Laboratory data

NdCl3(H2O)6 (monoclinic, 298 K) | measured | formation enthalpy -2863 kJ/mol
SiC (298 K) | measured | formation enthalpy -62.76 kJ/mol
NH4Al(SO4)2(H2O)12 (298.15 K) | measured | formation enthalpy -5942.4 kJ/mol
Fe(OH)3 (crystalline, 298 K) | measured | formation enthalpy -823 kJ/mol
Cu2GeS3 (298 K) | measured | formation enthalpy -213.7 kJ/mol
LaNi3Cu2 (P6/mmm, CaCu5 type, 298 K) | measured | formation enthalpy -128.3 kJ/mol
MgCl2 (298 K) | measured | formation enthalpy -634 kJ/mol
KN(NO2)2 | measured | formation enthalpy -250 kJ/mol
ZnS (298 K) | measured | formation enthalpy -201 kJ/mol
Sr(N3)2 (298 K) | measured | formation enthalpy 7.2 kJ/mol
SrO2 (tetragonal, 298 K) | measured | formation enthalpy -633.5 kJ/mol
CrBr3 (298 K) | measured | formation enthalpy -427 kJ/mol
AlF3 | measured | formation enthalpy -1498 kJ/mol
ZnSe | measured | formation enthalpy -163 kJ/mol
BaCO3 (298 K) | measured | formation enthalpy -1198 kJ/mol
Er(OH)3 (298 K) | measured | formation enthalpy -1425 kJ/mol
PbO (yellow, 298.15 K) | measured | formation enthalpy -215 kJ/mol
Ca10(PO4)6Cl2 (apatite) | measured | formation enthalpy -13322 kJ/mol
Zn2TiO4 (298 K) | measured | formation enthalpy -1650 kJ/mol
ErCl3 (298 K) | measured | formation enthalpy -970 kJ/mol
BeO | measured | formation enthalpy -610.1 kJ/mol
TlI (rhomb, 298 K) | measured | formation enthalpy -123.7 kJ/mol
MnO (298 K) | measured | formation enthalpy -382.5 kJ/mol
BaO2 (298 K) | measured | formation enthalpy -634.3 kJ/mol